Values from experiment

SnO (P4/nmm, litharge type (B10)) | experimental | unit cell c = 4.833 Å
AlN (F-43m, zincblende) | experimental | unit cell a = 4.36 Å